- BaF2 (Fm-3m): unit cell (experimental) a = 6.19 Å
- Ba3AmO6 (powder, Ba3WO6 type, cubic): unit cell (experimental) a = 8.81 Å